{"formula": "CrP (MnP type, Pbnm setting)", "source": "experimental", "unit cell": "c = 3.113 Å"}
{"formula": "Sc(OH)3 (Im-3, γ)", "source": "experimental", "unit cell": "a = 7.898 Å"}
{"formula": "TbFeO3 (orthorhombic)", "source": "experimental", "unit cell": "a = 5.326 Å, b = 5.602 Å, c = 7.635 Å"}
{"formula": "NH3 (P213, cubic, D0_1, frozen solid)", "source": "experimental", "unit cell": "a = 5.138 Å"}
{"formula": "Li3Sb (P63/mmc, Na3As type, high-temperature phase)", "source": "experimental", "unit cell": "a = 4.71 Å"}
{"formula": "BaFI (P4/nmm, E0_1 type)", "source": "experimental", "unit cell": "a = 4.66 Å, c = 7.95 Å"}
{"formula": "Eu2O2S (P-3m1, powder)", "source": "experimental", "unit cell": "a = 3.869 Å, c = 6.646 Å"}
{"formula": "SiO2 (coesite, setting with a = b and c as the long axis, 298 K)", "source": "experimental", "unit cell": "b = 7.17 Å"}
{"formula": "Ba3MgTa2O9 (ceramic, perovskite)", "source": "experimental", "unit cell": "a = 5.774 Å, c = 7.095 Å"}
{"formula": "BiOF (P4/nmm, PbFCl type)", "source": "experimental", "unit cell": "a = 3.748 Å, c = 6.224 Å"}
{"formula": "PbBi4S7 (monoclinic)", "source": "experimental", "unit cell": "a = 13.461 Å, b = 12.371 Å, c = 4.028 Å"}
{"formula": "Ca(UO2)6O4(OH)6(H2O)8 (becquerelite)", "source": "experimental", "unit cell": "a = 13.86 Å, b = 12.3 Å, c = 14.92 Å"}
{"formula": "BiGaO3 (orthorhombic)", "source": "experimental", "unit cell": "a = 5.416 Å, b = 5.134 Å, c = 9.937 Å"}
{"formula": "YMo6S8 (R-3, rhombohedral, hexagonal axes)", "source": "experimental", "unit cell": "a = 9.08 Å, c = 11.25 Å"}
{"formula": "AlNi (Pm-3m, β, CsCl type, 298 K)", "source": "experimental", "unit cell": "a = 2.89 Å"}
{"formula": "NdRbP4O12 (I-43d, cubic)", "source": "experimental", "unit cell": "a = 15.241 Å"}
{"formula": "AgSbS2 (miargyrite)", "source": "experimental", "unit cell": "a = 12.862 Å, b = 4.409 Å, c = 13.218 Å"}
{"formula": "CaSnO3 (orthorhombic perovskite)", "source": "experimental", "unit cell": "a = 5.514 Å, b = 5.663 Å, c = 7.882 Å"}
{"formula": "Bi3Ti1.5W0.5O9 (powder, Aurivillius, orthorhombic A2_1am, 298 K)", "source": "experimental", "unit cell": "a = 5.402 Å, b = 5.373 Å, c = 24.939 Å"}
{"formula": "TmNdS3 (CeTmS3 type, monoclinic, angle is gamma)", "source": "experimental", "unit cell": "a = 11.04 Å, b = 21.33 Å, c = 3.95 Å"}
{"formula": "B (P-4n2, tetragonal)", "source": "experimental", "unit cell": "a = 8.73 Å, c = 5.03 Å"}
{"formula": "MgAl2(PO4)2(OH)2 (lazulite)", "source": "experimental", "unit cell": "c = 7.231 Å"}
{"formula": "Zr5Ge3", "source": "experimental", "unit cell": "a = 7.99 Å"}
{"formula": "Rh(NH3)5Br3", "source": "experimental", "unit cell": "a = 13.8 Å, b = 10.83 Å, c = 6.974 Å"}